Values from experiment

Measurements on NaBePO4 (beryllonite) yield a unit cell of a = 8.15 Å, b = 7.78 Å, c = 14.2 Å. By experiment, one obtains for U3O8 (γ) a unit cell of a = 8.78 Å, c = 9.18 Å.